BaTiO3 (single-domain, perpendicular to polar direction, in the basal plane, 293 K) by measurement -> static permittivity 4770